Measured properties

## Pb (Fm-3m, fcc, 573 K)
Experimental results
resistivity: 47.938 μΩ cm

## Mg (P63/mmc, hcp, in the basal plane, 298 K)
Experimental results
resistivity: 4.18 μΩ cm

## V2O3 (R-3c, corundum, metallic phase, in the basal plane, 273 K)
Experimental results
resistivity: 630 μΩ cm

## Au (Fm-3m, fcc, 273 K)
Experimental results
resistivity: 2.04 μΩ cm

## Cu0.903Zn0.097 (90 wt% Cu, 300 K)
Experimental results
resistivity: 3.86 μΩ cm

## Li (conductivity, 372.5 K)
Experimental results
resistivity: 12.7 μΩ cm

## Ir
Experimental results
resistivity: 5.299 μΩ cm

## Cu0.140Ni0.860 (polycrystal, 293 K)
Experimental results
resistivity: 23.35 μΩ cm

## Ag0.990Pd0.010 (99 wt% Ag, 100 K)
Experimental results
resistivity: 0.839 μΩ cm

## LaSn3 (Pm-3m, AuCu3 type, 300 K)
Experimental results
resistivity: 19.5 μΩ cm

## Rh (273 K)
Experimental results
resistivity: 4.69 μΩ cm

## Fe79B16Si5 (amorphous)
Experimental results
resistivity: 125 μΩ cm